By experiment, one obtains for Pu2O3 (β (A), La2O3 type hexagonal, along c, 298 to 573 K) a linear thermal expansion coefficient of 30 10⁻⁶/K.